## BaZnSnSe4 (orthorhombic, calculated from X-ray cell)
Measured results
density: 5.081 g/cm³

## Bi0.8Sm0.2FeO3 (ceramic, X-ray density, nominal composition, minor impurity phases present)
Measured results
density: 8.2 g/cm³

## Te(OH)6 (P21/c, monoclinic, X-ray density)
Measured results
density: 3.05 g/cm³

## HfB2 (ceramic, listed as bulk density)
Measured results
density: 11.2 g/cm³

## K2ZrSi3O9 (wadeite)
Measured results
density: 3.1 g/cm³

## CePO4 (P21/c, monazite)
Measured results
density: 5.23 g/cm³

## WC (fiber or wire, from specific gravity)
Measured results
density: 15.7 g/cm³

## PbMoO4
Measured results
density: 6.75 g/cm³

## CaCO3 (natural, ground)
Measured results
density: 2.7 g/cm³

## TeI (P-1, α, observed density)
Measured results
density: 5.41 g/cm³

## LaMnO3
Measured results
density: 6.57 g/cm³

## In(OH)3
Measured results
density: 4.33 g/cm³

## CoF2 (P42/mnm, rutile)
Measured results
density: 4.46 g/cm³

## MnTiO3 (MnTiO3-II (LiNbO3 structure))
Measured results
density: 4.68 g/cm³

## NiS2 (vaesite, 298 K)
Measured results
density: 4.435 g/cm³

## B (fibres deposited by thermal decomposition)
Measured results
density: 2.3 g/cm³

## Ca4Al6(SO4)O12 (I4132, ye'elimite, measured specific gravity)
Measured results
density: 2.61 g/cm³

## CrB (orthorhombic (ξ))
Measured results
density: 6.05 g/cm³

## Pu (γ, face-centered orthorhombic, phase stable about 200-310 C)
Measured results
density: 17.14 g/cm³

## (H3O)Mg(BP2O8)(H2O)3 (P6122, calculated from X-ray cell)
Measured results
density: 2.439 g/cm³

## Pb(Lu0.5Ta0.5)O3 (perovskite-type)
Measured results
density: 10.151 g/cm³

## Sb2S3 (amorphous, precipitated from solution, dried)
Measured results
density: 4.15 g/cm³

## Ba2HgS3 (orthorhombic)
Measured results
density: 5.65 g/cm³

## Tl2SeO4
Measured results
density: 6.875 g/cm³